Measured properties

As measured, SnBrF (for Sn) is found to have a quadrupole splitting of 0.96 mm/s.
As measured, Ti2O3 (Fe3+ dopant in Ti2O3, for Fe) is found to have a quadrupole splitting of 0.5 mm/s.
As measured, FeF2 (for Fe, 300 K) is found to have a quadrupole splitting of 2.7 mm/s.
As measured, Fe5Zn21 (F-43m, Γ1, site A, approximate, for Fe, 298 K) is found to have a quadrupole splitting of 0.08 mm/s.
As measured, KFe3(SO4)2(OH)6 (jarosite, octahedral Fe3+ site, for Fe, 298 K) is found to have a quadrupole splitting of 1.23 mm/s.
CaLaBa(Cu0.97Fe0.03)3O7 (P4/mmm, polycrystal, tetragonal, species C, chain site square pyramid, aged 12 years, for Fe, 298 K) was studied experimentally, and its quadrupole splitting equals 1.24 mm/s.
As measured, BaRuO4(H2O) (half e2qQ of the excited state, for Ru, 4.2 K) is found to have a quadrupole splitting of 0.44 mm/s.
As measured, (Al0.96Fe0.03Mn0.01)2SiO5 (andalusite, octahedral Fe3+, for Fe, 298 K) is found to have a quadrupole splitting of 1.76 mm/s.
FeF3 (Fd-3m, pyrochlore, paramagnetic range, for Fe) was studied experimentally, and its quadrupole splitting equals 0.22 mm/s.
As measured, ZnS (P63mc, wurtzite, 1-5% Fe impurity, doublet, for Fe, 77 K) is found to have a quadrupole splitting of 2.38 mm/s.
As measured, FeO(OH) (powder, akaganeite (β), doublet D1, Cl-containing, undoped, sample Aka-0.40, for Fe, 298 K) is found to have a quadrupole splitting of 0.54 mm/s.
As measured, Ru(NH3)5Cl3 (half e2qQ of the excited state, for Ru, 4.2 K) is found to have a quadrupole splitting of 0.38 mm/s.